Values from experiment

Q: What refractive index has been measured for CaCO3 (at 589 nm, hexagonal, in the basal plane, 298 K)?
A: 1.6584.

Q: What refractive index has been measured for NaI (Tl-activated)?
A: 1.7.

Task: give the experimental result for NaAlSi3O8 (at 589 nm, low albite, middle principal value).
Answer: refractive index 1.531

Q: What refractive index has been measured for (PbMg0.3333Nb0.6667O3)0.65(PbTiO3)0.35 (at 1550 nm, along c, 294 K)?
A: 2.487.